- C0.992Zr (Fm-3m, B1): unit cell (measured) a = 4.68 Å
- Ca2Dy3(SiO4)2(PO4)O (apatite): unit cell (measured) a = 9.36 Å, c = 6.82 Å
- Ca (β, hcp, 573 K): unit cell (measured) a = 3.94 Å, c = 6.44 Å
- PtSn (P63/mmc, niggliite): unit cell (measured) a = 4.1 Å, c = 5.432 Å
- Sr(Ni0.5Re0.5)O3 (perovskite type, tetragonal): unit cell (measured) a = 7.85 Å, c = 7.92 Å
- MgAl2S4: unit cell (measured) a = 3.67 Å, c = 36 Å
- Ga4V2Zr3 (Hf3Cr2Si4 type): unit cell (measured) a = 16.83 Å, b = 5.474 Å, c = 13.77 Å
- Cd2Mo6Se8 (Chevrel phase, rhombohedral, hexagonal axes): unit cell (measured) a = 10.25 Å, c = 10.84 Å
- MgAlB14 (oI62): unit cell (measured) a = 10.313 Å, b = 8.115 Å, c = 5.848 Å
- TaSi2 (P6222, CrSi2 type): unit cell (measured) a = 4.771 Å, c = 6.551 Å
- La3Ge2S8I (monoclinic): unit cell (measured) a = 16.156 Å, b = 7.978 Å, c = 11.018 Å
- TiMn1.4V0.7 (Laves phase): unit cell (measured) a = 4.889 Å, c = 7.986 Å
- Na4Ca(CO3)3 (Ia-3d, recovered from high pressure): unit cell (measured) a = 14.577 Å
- NiP3 (NiP3 type): unit cell (measured) a = 7.822 Å
- Mg (P63/mmc, hcp, 293 K): unit cell (measured) a = 3.203 Å, c = 5.2 Å
- LaAlO3 (perovskite, pseudocubic one-formula cell): unit cell (measured) a = 3.778 Å